{"formula": "Cs2CdCl4", "source": "experimental", "melting point [°C]": 462}
{"formula": "Pu", "source": "experimental", "melting point [°C]": 640}
{"formula": "Bi12GeO20 (sillenite)", "source": "experimental", "melting point [°C]": 930}
{"formula": "Li2O", "source": "experimental", "melting point [°C]": 1423}
{"formula": "Ho2O3", "source": "experimental", "melting point [°C]": 2415}
{"formula": "Rb2CO3", "source": "experimental", "melting point [°C]": 835}
{"formula": "InSb (F-43m, zincblende)", "source": "experimental", "melting point [°C]": 530}
{"formula": "K2Au2GeS4 (monoclinic, incongruent)", "source": "experimental", "melting point [°C]": 490}
{"formula": "Mo", "source": "experimental", "melting point [°C]": 2595}
{"formula": "Rb3CoCl5 (incongruent)", "source": "experimental", "melting point [°C]": 506}
{"formula": "Ca5(PO4)3F (Nd-doped laser crystal)", "source": "experimental", "melting point [°C]": 1700}
{"formula": "KNbO3 (incongruent)", "source": "experimental", "melting point [°C]": 1050}
{"formula": "NiSb (P63/mmc, NiAs type)", "source": "experimental", "melting point [°C]": 1160}
{"formula": "Pd0.403Ag0.597 (solidus)", "source": "experimental", "melting point [°C]": 1225}
{"formula": "K6Eu4(SO4)9 (α, incongruent)", "source": "experimental", "melting point [°C]": 840}
{"formula": "UHg2 (incongruent, peritectic decomposition)", "source": "experimental", "melting point [°C]": 450}
{"formula": "Sb2Te3 (congruent)", "source": "experimental", "melting point [°C]": 622}
{"formula": "LiBH4 (P63mc, hexagonal HT)", "source": "experimental", "melting point [°C]": 286}
{"formula": "Al6Si2O13 (Pbam, mullite)", "source": "experimental", "melting point [°C]": 1830}
{"formula": "Nb", "source": "experimental", "melting point [°C]": 2478}
{"formula": "In (face-centred tetragonal)", "source": "experimental", "melting point [°C]": 156.4}
{"formula": "Hf2Fe (incongruent, peritectic)", "source": "experimental", "melting point [°C]": 1260}
{"formula": "Ga (ITS-90 scale)", "source": "experimental", "melting point [°C]": 29.765}
{"formula": "TiC (mean value)", "source": "experimental", "melting point [°C]": 3140}
{"formula": "WC (hexagonal)", "source": "experimental", "melting point [°C]": 2870}
{"formula": "FeCl3", "source": "experimental", "melting point [°C]": 309}
{"formula": "CaTiSiO5 (sphene)", "source": "experimental", "melting point [°C]": 1386}
{"formula": "MoF5 (monoclinic)", "source": "experimental", "melting point [°C]": 64}
{"formula": "BaTiO3", "source": "experimental", "melting point [°C]": 1630}
{"formula": "KTcO4", "source": "experimental", "melting point [°C]": 540}
{"formula": "Zr", "source": "experimental", "melting point [°C]": 1830}
{"formula": "Mg2Tb (P63/mmc, MgZn2 type, incongruent)", "source": "experimental", "melting point [°C]": 720}